According to lab measurements, Gd2Zr2O7 (Fd-3m, pyrochlore, for O) has an activation energy of ionic conduction of 1.13 eV.
In the laboratory, H3OUO2PO4(H2O)3 (possibly surface conduction, for H) shows an activation energy of ionic conduction of 0.19 eV.
According to lab measurements, Zr0.88Ca0.12O1.88 (fluorite, 12 mol% CaO in ZrO2, for O) has an activation energy of ionic conduction of 1.1 eV.
In the laboratory, EuF2 (Fm-3m, fluorite, intrinsic, for F, 473 to 573 K) shows an activation energy of ionic conduction of 1.05 eV.
In the laboratory, NaBr (extrinsic, low-temperature region, for Na) shows an activation energy of ionic conduction of 0.86 eV.
According to lab measurements, NH4Cl (solid, extrinsic, proton migration, for H) has an activation energy of ionic conduction of 0.15 eV.
According to lab measurements, Ce0.82Dy0.155Sr0.025O2 (ceramic, total conductivity, oxygen-deficient O2-delta, sintered at 1300 C, for O) has an activation energy of ionic conduction of 0.76 eV.
In the laboratory, Li1.5Al0.5Ge1.5P3O12 (for Li) shows an activation energy of ionic conduction of 0.35 eV.
In the laboratory, PbBr2 (from sigma T fit, 503 to 603 K) shows an activation energy of ionic conduction of 0.71 eV.
According to lab measurements, NaAl11O17 (polycrystal, β-Al2O3, for Na) has an activation energy of ionic conduction of 0.25 eV.
In the laboratory, KCl (intrinsic, anion vacancies, for Cl) shows an activation energy of ionic conduction of 2.17 eV.
According to lab measurements, LiBr (polycrystal, low-temperature region, 303 to 573 K) has an activation energy of ionic conduction of 0.56 eV.
According to lab measurements, Y0.20Mo0.05Er0.05Bi0.70O1.575 (Fm-3m, ceramic, cubic fluorite, high-temperature range, for O, 923 to 1073 K) has an activation energy of ionic conduction of 0.349 eV.
According to lab measurements, K2BaCl4 (polycrystal, 773 to 908 K) has an activation energy of ionic conduction of 1.54 eV.
In the laboratory, Na3Zr2Si2PO12 (for Na) shows an activation energy of ionic conduction of 0.29 eV.
According to lab measurements, NH4H2PO4 (CrO4 doped, for H) has an activation energy of ionic conduction of 0.59 eV.
According to lab measurements, (ZrO2)0.86(Nd2O3)0.14 (from conductivity in air, for O, 673 to 1073 K) has an activation energy of ionic conduction of 1.17 eV.
According to lab measurements, Na4Al22O35 (β-alumina, approximate composition, prepared by adding Na2O to 1.25Na2O-11Al2O3, for Na) has an activation energy of ionic conduction of 0.3 eV.
According to lab measurements, NaCl (from fit of sigma T, 625 to 823 K) has an activation energy of ionic conduction of 0.83 eV.
In the laboratory, NaBr (from fit of sigma times T, 763 to 843 K) shows an activation energy of ionic conduction of 0.8 eV.
In the laboratory, Ag2S (phase above 170 °C, for Ag) shows an activation energy of ionic conduction of 0.05 eV.
According to lab measurements, SrF2 (723 to 1373 K) has an activation energy of ionic conduction of 1.36 eV.
According to lab measurements, Ce0.9Ca0.1O1.9 (fluorite, in 100% oxygen, constant for 0.01-0.14 CaO, for O) has an activation energy of ionic conduction of 0.62 eV.
In the laboratory, CsHSO4 (for H) shows an activation energy of ionic conduction of 0.3 eV.